Experimental results

compound, source, elastic constant C11 [GPa]
NaCl (450 K), experimental, 44.1
"MgSiO3 (enstatite (orthorhombic pyroxene), 298 K)", experimental, 224.7
"Y3Fe5O12 (garnet, 300 K)", experimental, 269
"NaAlSi3O8 (albite, treated as monoclinic, 298 K)", experimental, 74
Au (298 K), experimental, 187
"Tb (P63/mmc, hcp)", experimental, 69.2
"Sn (white, 198 K)", experimental, 76.2
"InAs (adiabatic, 298 K)", experimental, 83.3
NaF (4 K), experimental, 108.5
"Fe3O4 (magnetite, 298 K)", experimental, 275
RbCl (300 K), experimental, 36.1
"AlSb (cubic, 300 K)", experimental, 89.39
"Ta (adiabatic, 0 K)", experimental, 266.3
"SiO2 (α-quartz, adiabatic, constant electric field, 298 K)", experimental, 86.8
"Cu (rounded, listed as longitudinal stiffness, 298 K)", experimental, 170
"Fe3Si (Fm-3m, DO3)", experimental, 234.09